CuMn14Fe(AsO3)5(SiO4)2(AsO4)(OH)6 (dixenite) by measurement -> density 4.4 g/cm³
PbCO3 (Pnma, cerussite) by measurement -> density 6.5 g/cm³
CaHAsO4 (weilite) by measurement -> density 3.5 g/cm³
Sm2Pb3Sn3S12 (orthorhombic, calculated from X-ray cell) by measurement -> density 6 g/cm³
Ag3Sb (Pmm2, dyscrasite, measured on natural mineral) by measurement -> density 9.7 g/cm³
Mg3Nd2(NO3)12(H2O)24 (273 K) by measurement -> density 2 g/cm³
Si3N4 by measurement -> density 3.2 g/cm³
Ne (solid) by measurement -> density 1.5 g/cm³
Ca3Al2(SiO4)3 (Ia-3d, grossular (garnet), calculated from unit cell, given as specific gravity) by measurement -> density 3.6 g/cm³
Co2SnO4 (Fd-3m, spinel) by measurement -> density 6.3 g/cm³
Er2(SO4)3(H2O)8 (C2/c, monoclinic) by measurement -> density 3.2 g/cm³
MgO (240 K) by measurement -> density 3.6 g/cm³
NiCO3 (R-3c, gaspeite, calcite type, specific gravity) by measurement -> density 4.4 g/cm³
Be (grade I-70A) by measurement -> density 1.9 g/cm³
(NH4)3Rh(NO2)6 (Fm-3) by measurement -> density 2.2 g/cm³
(NH4)GaPO4(OH) (monoclinic, directly measured) by measurement -> density 2.8 g/cm³